Values from experiment

## Nb3Ge
Experimental results
superconducting temperature: 23.9 K

## Nb (film, electrodeposited coating on carbopyroceram, zero field)
Experimental results
superconducting temperature: 8.36 K

## GdBaSrCu3O6.95
Experimental results
superconducting temperature: 82 K

## W2B
Experimental results
superconducting temperature: 3.2 K